compound & method & hole mass [m_e] \\
\hline
Ga0.47In0.53As (light holes) & experiment & 0.05 \\
InSb (density-of-states) & experiment & 0.4 \\
Si (conductivity effective mass, 300 K) & experiment & 0.4 \\
GaAs (density-of-states, split-off band included) & experiment & 0.53 \\